Laboratory data

Er2Si2O7 (mean over SiO4 tetrahedra, for Si-O) | measured | bond length 1.6 Å
DyFe2Si2 (I4/mmm, ThCr2Si2 type, for Fe-Si) | measured | bond length 2.3 Å
La0.7Ca0.15Sr0.15Mn0.95Ga0.05O3 (R-3c, polycrystal, rhombohedral perovskite, for Mn-O, 298 K) | measured | bond length 2 Å
MnZn2(OH)2SiO4 (hodgkinsonite, to hydroxyl, shortest in octahedron, for Mn-O) | measured | bond length 2.2 Å
Nd2Zr3(MoO4)9 (average, first Mo-O polyhedron, for Mo-O) | measured | bond length 1.8 Å
VS4 (patronite, within S2 pairs, for S-S) | measured | bond length 2 Å
Tl2Mo6Se6 (P63/m, Tl2Mo6Se6 type, shortest of the Mo-chalcogen distances, for Mo-Se) | measured | bond length 2.6 Å
K2SeO4 (Pnma, shortest K-O, K(1)-O(3), for K-O) | measured | bond length 2.6 Å
V8O15 (P-1, Magnéli phase, triclinic, V3-V5 sites, in chain, metallic phase, for V-V, 298 K) | measured | bond length 3 Å
Mg2SiO4 (mean M-X distance, for Mg-O) | measured | bond length 2.1 Å
SrBe3O4 (Be(1)-O(1) bond, for Be-O) | measured | bond length 1.6 Å
In2Mo6Se6 (hexagonal chain compound, mean of two in-plane distances, spread 0.01 A, for Mo-Se) | measured | bond length 2.6 Å
P (gamma-P4 (white), for P-P) | measured | bond length 2.2 Å
Sc7I12Co (R-3, for Sc-Co) | measured | bond length 2.4 Å
H2O (ice Ih, hydrogen-bonded O...O distance, near the melting point, for O-O) | measured | bond length 2.8 Å
ZnCl2 (for Zn-Cl) | measured | bond length 2.3 Å
MnO2 (Pnma, ramsdellite, average over coordination shell, for Mn-O) | measured | bond length 1.9 Å
ZrSe3 (P21/m, ZrSe3 type, monoclinic, for Zr-Se) | measured | bond length 2.7 Å
CuZn (Pm-3m, CsCl type, for Cu-Zn) | measured | bond length 2.5 Å
Ge (Fd-3m, diamond, for Ge-Ge, 293 K) | measured | bond length 2.4 Å
Al2Si2O5(OH)4 (kaolinite, average, for Si-O) | measured | bond length 1.6 Å
CaNaAlSi2O7 (P-421m, melilite, mean, tetrahedron, for Si-O) | measured | bond length 1.6 Å
PbTe (cubic, for Pb-Te) | measured | bond length 3.2 Å
P (black, average of intralayer distances, for P-P) | measured | bond length 2.2 Å
NaClO3 (for Cl-O) | measured | bond length 1.5 Å
YBa2Cu3O6 (Cu(1)-O(1) bond, for Cu-O) | measured | bond length 1.8 Å
ZrSiO4 (I41/amd, zircon, for Si-O) | measured | bond length 1.6 Å
KCl (Fm-3m, rocksalt, for K-Cl, 0 K) | measured | bond length 3.1 Å
SiO2 (α-quartz, shorter of two Si-O distances, for Si-O) | measured | bond length 1.6 Å
Th(NO3)4(H2O)5 (water H2O(2), second H, for O-H) | measured | bond length 0.96 Å
CsReCl4 (Cl(a) site of Re3Cl12 ion, for Re-Cl) | measured | bond length 2.4 Å
SeCl3AlCl4 (short bond, one of three, for Se-Cl) | measured | bond length 2.1 Å